Experimental results

SiC (B-doped) by measurement -> superconducting temperature 1.4 K
CsSm2Fe4As4O2 (I4/mmm, 12442 type, maximum Tc) by measurement -> superconducting temperature 35 K
ZrN (Fm-3m, B1 (NaCl type), about 0% nonmetal vacancies) by measurement -> superconducting temperature 10.7 K
YBa2Cu3O7 (film, zero resistance, grown in situ at 600 C with atomic oxygen on SrTiO3) by measurement -> superconducting temperature 87 K
ErRh4B4 (tetragonal, upper transition of re-entrant superconductor; superconductivity lost again below 0.93 K) by measurement -> superconducting temperature 8.7 K
TaNb2HfZrTi by measurement -> superconducting temperature 7.85 K
Nb (film, sputtered film, 50-360 nm thick) by measurement -> superconducting temperature 8.8 K
Nb3Au by measurement -> superconducting temperature 11.6 K
MoC (Fm-3m, NaCl type) by measurement -> superconducting temperature 13 K
La2CuO4.055 (approximate; oxygen-rich phase of phase-separated crystal) by measurement -> superconducting temperature 31 K
NbC0.83 (Nb6C5 superstructure, ordered) by measurement -> superconducting temperature 7.3 K
Mo3Ge (Pm-3n, A15, highest reported, composition may deviate from 3:1) by measurement -> superconducting temperature 1.8 K
CoLu3 (orthorhombic) by measurement -> superconducting temperature 0.35 K
Ti (P63/mmc, α) by measurement -> superconducting temperature 0.38 K
HoNi2B2C (zero field, near-re-entrant) by measurement -> superconducting temperature 8 K
Bi2Sr2CaCu2O8 (low-Tc phase (2212)) by measurement -> superconducting temperature 85 K